composition	unit cell (experimental)
ThB6 (cP7)	a = 4.12 Å
BiFe0.98Mn0.02O3 (R3c, film, on 120 nm Sr2Bi4Ti5O18 buffer, mixed with Pnma phase)	a = 5.581 Å, c = 13.829 Å
NbS2 (P63/mmc, 2H)	a = 3.32 Å, c = 11.97 Å
ZnO (film, 1000 nm sputtered film deposited at 200 C, strained or defective)	a = 3.267 Å, c = 5.231 Å
NaAlSi3O8 (powder, low albite, natural, An1.0Or0.7)	a = 8.146 Å, b = 12.799 Å, c = 7.142 Å
H2 (hexagonal, 2 K)	a = 3.76 Å, c = 6.13 Å
Nb4C3 (Pm-3m)	a = 4.445 Å
Tm2Fe3Si5 (P4/mnc, Sc2Fe3Si5 type)	a = 10.37 Å, c = 5.4 Å